- FeCo (293 K): saturation moment per atom (experimental) 2.4 μB
- Fe3O4 (inverse spinel, low temperature): saturation moment per atom (experimental) 0.586 μB
- NdCo8.4Mn3.6 (I4/mmm, ThMn12 type, spontaneous magnetization, 4.2 K): saturation moment per atom (experimental) 0.8585 μB
- Co64V15Si16Al5 (martensite, spontaneous magnetization, 6 K): saturation moment per atom (experimental) 0.0975 μB
- Cr3Te4 (monoclinic): saturation moment per atom (experimental) 0.986 μB
- Fe0.67Co0.33 (ordered alloy): saturation moment per atom (experimental) 2.52 μB
- Lu6Mn23: saturation moment per atom (experimental) 0.317 μB
- EuS: saturation moment per atom (experimental) 3.4 μB
- Mg1.3Fe1.4Ti0.3O4 (Fd-3m, polycrystal, spinel, quenched from 1200 C): saturation moment per atom (experimental) 0.237 μB
- Gd2Fe14B (at 2 T, 4.2 K): saturation moment per atom (experimental) 1.07 μB
- Y2Fe14BH4.8 (at 1.25 T, 4.2 K): saturation moment per atom (experimental) 1.45 μB
- EuSe: saturation moment per atom (experimental) 3.5 μB
- Cu2MnSn (Fm-3m, L2_1): saturation moment per atom (experimental) 1.03 μB
- Fe0.7Co0.3 (bcc): saturation moment per atom (experimental) 2.47 μB
- Pr2Fe6Co8BH3.6 (magnetization at 20 kOe, 77 K): saturation moment per atom (experimental) 1.28 μB
- Ni (from low-temperature saturation magnetization): saturation moment per atom (experimental) 0.606 μB
- Gd5Si1.01Ge2.99 (monoclinic, in 5.6 T field, 4.5 K): saturation moment per atom (experimental) 4.11 μB
- CoS2 (Pa-3, pyrite): saturation moment per atom (experimental) 0.283 μB
- Tm (extrapolated to 0 K): saturation moment per atom (experimental) 7 μB
- DyCo2Fe2B: saturation moment per atom (experimental) 0.667 μB
- LuFe4B (in 2 T, 4.2 K): saturation moment per atom (experimental) 0.97 μB
- HoMn2 (Fd-3m, C15 cubic Laves, net of Ho and Mn sublattices, 4 K): saturation moment per atom (experimental) 2.15 μB
- Lu2Fe14B (at 14 T, 4.2 K): saturation moment per atom (experimental) 1.65 μB
- Y2Co14B (295 K): saturation moment per atom (experimental) 1.08 μB